AgSbS2 (monoclinic) by measurement -> unit cell b = 4.399 Å, c = 12.846 Å
IrGe4 (hexagonal) by measurement -> unit cell a = 6.215 Å, c = 7.784 Å
Sm3Si6N11 (tetragonal) by measurement -> unit cell a = 9.993 Å, c = 4.836 Å
SmAlO3 (powder, tetragonal) by measurement -> unit cell a = 5.288 Å, c = 7.486 Å
Mo2C (β) by measurement -> unit cell a = 3 Å, c = 4.73 Å
PrRh4P8Ge4 (Im-3, filled skutterudite) by measurement -> unit cell a = 8.171 Å
Mo2B5 (R-3m, Mo2B5 type, rhombohedral) by measurement -> unit cell a = 3.011 Å, c = 20.93 Å
Al2O3 (monoclinic) by measurement -> unit cell a = 11.85 Å, b = 2.9 Å, c = 5.62 Å